Values from experiment

compound & method & standard entropy [J/(mol K)] \\
\hline
Zr (298 K) & experiment & 39 \\
FeTi (cubic, 298 K) & experiment & 53 \\
CeN (298 K) & experiment & 44 \\
CaSO4(H2O)0.5 (298 K) & experiment & 130 \\
Ca4Al2Cl(SO4)0.5(OH)12(H2O)6 (298 K) & experiment & 820 \\
B (β, 298.15 K) & experiment & 5.8 \\
ScCl3 (298.15 K) & experiment & 127 \\
NaB3O5 (298.15 K) & experiment & 116 \\
MnO (298 K) & experiment & 59 \\
C (Fd-3m, diamond, 298 K) & experiment & 2.3 \\
Ca3(PO4)2 (α, 298 K) & experiment & 241 \\
Fe2N (298 K) & experiment & 101 \\
TiO2 (298 K) & experiment & 50 \\
MgF2 (rutile, 298 K) & experiment & 57 \\
FeSe1.14 (298 K) & experiment & 88 \\
Ag2SeO3 & experiment & 230 \\
Na2MoO4 (298 K) & experiment & 160 \\
TiBr3 (298 K) & experiment & 177 \\
Na2TiO3 (A, 298 K) & experiment & 122 \\
V (bcc, 298 K) & experiment & 29 \\
CoF2 (tetragonal, 298 K) & experiment & 82 \\
Li2O (298 K) & experiment & 38 \\
Zr (α, 298 K) & experiment & 39 \\
Ta2N (hexagonal, 298 K) & experiment & 74 \\
GeO (298 K) & experiment & 50 \\
Re2O7 (298 K) & experiment & 207 \\
Ni (298.15 K) & experiment & 30 \\
TlNO3 (298.15 K) & experiment & 164 \\
FeAl2O4 (hercynite, 298 K) & experiment & 114 \\
Ag2FeSnS4 (298 K) & experiment & 286 \\
CaI2 (298 K) & experiment & 142 \\
NaF (298.15 K) & experiment & 51 \\